Values from experiment

In the laboratory, Ca2P2O7 (tetragonal) shows a formation enthalpy of -3333 kJ/mol.